Take the band gap of GaAs to be around 1.42 eV. CuGa₃S₅ is characterized by a band gap of around 2.4 eV.